Experimental results

composition, source, Schottky defect formation energy [eV]
KCl, experimental, 2.5
CsI (CsCl type), experimental, 2.1